{"formula": "NaNH2 (rhombic, 298 K)", "source": "lab-measured", "formation enthalpy [kJ/mol]": -124}
{"formula": "PbO2 (298 K)", "source": "lab-measured", "formation enthalpy [kJ/mol]": -290}
{"formula": "SrCl2 (cubic)", "source": "lab-measured", "formation enthalpy [kJ/mol]": -836}
{"formula": "Cu4As2S5 (298 K)", "source": "lab-measured", "formation enthalpy [kJ/mol]": -249.8}
{"formula": "SnSe2", "source": "lab-measured", "formation enthalpy [kJ/mol]": -121.34}
{"formula": "PbI2 (298.15 K)", "source": "lab-measured", "formation enthalpy [kJ/mol]": -175.2}
{"formula": "In2Cl4 (orthorhombic)", "source": "lab-measured", "formation enthalpy [kJ/mol]": -726}
{"formula": "Na2TiO3 (cubic, 298 K)", "source": "lab-measured", "formation enthalpy [kJ/mol]": -1552.7}
{"formula": "CaI2 (P-3m1, 298.15 K)", "source": "lab-measured", "formation enthalpy [kJ/mol]": -536.8}
{"formula": "CuBr (298.15 K)", "source": "lab-measured", "formation enthalpy [kJ/mol]": -105}
{"formula": "K2Hg(CN)4", "source": "lab-measured", "formation enthalpy [kJ/mol]": -32.2}
{"formula": "BeS (298 K)", "source": "lab-measured", "formation enthalpy [kJ/mol]": -234}
{"formula": "ThO2 (298 K)", "source": "lab-measured", "formation enthalpy [kJ/mol]": -1221.7}
{"formula": "CoS2 (298 K)", "source": "lab-measured", "formation enthalpy [kJ/mol]": -153.2}
{"formula": "Hg(CN)2 (tetragonal, 298 K)", "source": "lab-measured", "formation enthalpy [kJ/mol]": 263.6}
{"formula": "Cu3Zn (298 K)", "source": "lab-measured", "formation enthalpy [kJ/mol]": -30.1}
{"formula": "Sb2O3 (298 K)", "source": "lab-measured", "formation enthalpy [kJ/mol]": -690.2}
{"formula": "Ag3PO4 (298 K)", "source": "lab-measured", "formation enthalpy [kJ/mol]": -1005}
{"formula": "Cu2O", "source": "lab-measured", "formation enthalpy [kJ/mol]": -166.8}
{"formula": "FeS (α, hexagonal)", "source": "lab-measured", "formation enthalpy [kJ/mol]": -101}
{"formula": "NaBr(H2O)2", "source": "lab-measured", "formation enthalpy [kJ/mol]": -951.9}
{"formula": "Ca2SiO4 (larnite, 298 K)", "source": "lab-measured", "formation enthalpy [kJ/mol]": -2319.6}
{"formula": "B2O3 (crystalline, 298 K)", "source": "lab-measured", "formation enthalpy [kJ/mol]": -1263}
{"formula": "Ba2SiO4 (298 K)", "source": "lab-measured", "formation enthalpy [kJ/mol]": -2287.8}